Laboratory data

## CuCl (F-43m, zincblende, 298 K)
Lab-measured results
standard entropy: 87.7 J/(mol K)

## NaNO3 (298 K)
Lab-measured results
standard entropy: 116.3 J/(mol K)